Measured properties

According to lab measurements, Pt (mean coefficient) has a linear thermal expansion coefficient of 9.1 10⁻⁶/K. According to lab measurements, Fe (commercial ingot iron, typical value) has a linear thermal expansion coefficient of 12.2 10⁻⁶/K. According to lab measurements, WC (298 to 2273 K) has a linear thermal expansion coefficient of 5.82 10⁻⁶/K. In the laboratory, SiO2 (ceramic, α quartz, mean up to the upper temperature) shows a linear thermal expansion coefficient of 22.2 10⁻⁶/K. In the laboratory, BeAl2O4 (chrysoberyl, Cr-doped (alexandrite), along b) shows a linear thermal expansion coefficient of 6.1 10⁻⁶/K. According to lab measurements, S (α, 273 to 373 K) has a linear thermal expansion coefficient of 74 10⁻⁶/K. According to lab measurements, KNO3 (along c, 323 K) has a linear thermal expansion coefficient of 300 10⁻⁶/K. According to lab measurements, TiO2 (P42/mnm, rutile, along c, 1173 K) has a linear thermal expansion coefficient of 10.1 10⁻⁶/K.